Measured properties

When CoSi2 (film, sputtered Co on crystalline Si, rapid thermal anneal in N2, 298 K) is measured, the resistivity is 16 μΩ cm.